| composition | magnetic anisotropy constant [MJ/m³], measured |
|---|---|
| NiFe2O4 (cubic ferrite, 293 K) | -0.006 |
| NdFe10.5V1.5N (I4/mmm, ThMn12 type, 298 K) | 5.5 |
| Ni (Fm-3m, fcc, K1, 298 K) | -0.0057 |
| Fe0.513Co0.097Ni0.390 (K1; composition converted from mass %, 473 K) | 0.0019 |
| Ni0.9Fe0.1 (nominal composition, 298 K) | -0.0015 |
| Co0.0358Mn0.820Fe2.135O4 (200 K) | 0.0224 |
| Fe (bcc, K1, cubic, 0 K) | 0.052 |
| Sm2Fe17N3 (slightly nitrogen-deficient, N3-delta, 373 K) | 7 |
| Co3Pt (hexagonal, 298 K) | 2.1 |
| Ni3Fe (atomically ordered, slowly cooled from 600 C) | -0.0025 |
| Y3Fe5O12 (K1, doped with 0.40 wt% Ru and 0.30 wt% Zn, 295 K) | 0.0021 |
| FePd (P4/mmm, film, L1_0, chemically ordered, uniaxial Ku) | 1.03 |
| Fe0.1Co0.4Ni0.5 (K1, 473 K) | -0.0054 |
| Sm3Fe5O12 (Ia-3d, garnet, K1, 77 K) | -0.143 |
| Co (hcp, 293 K) | 0.43 |
| Fe0.20Co0.15Ni0.65 (Fm-3m, fcc, K1; alloy percentages not stated as at.% or wt.%, 474 K) | -8e-05 |